Tl2Sn2S5 and Tl3TaS4 have forbidden gaps of 1.17 and 2.6 eV, respectively.